Measured properties

Ru7B3 by measurement -> density 10.789 g/cm³
Ni3Al (Pm-3m, L12) by measurement -> density 7.4 g/cm³
KTlF4 (P31) by measurement -> density 5.65 g/cm³
AgCl (cerargyrite) by measurement -> density 5.56 g/cm³
LiInP2O7 (monoclinic, calculated from lattice parameters) by measurement -> density 3.58 g/cm³
CaMgSi2O6 (diopside, monoclinic) by measurement -> density 3.3 g/cm³
ZrB by measurement -> density 6.7 g/cm³
ZnAl2S4 (Fd-3m, spinel, calculated from lattice parameter) by measurement -> density 3.306 g/cm³
Pu (ε) by measurement -> density 16.5 g/cm³
GaS (hexagonal) by measurement -> density 3.75 g/cm³
GeSe (orthorhombic) by measurement -> density 5.56 g/cm³
YbSI (hexagonal) by measurement -> density 5.6 g/cm³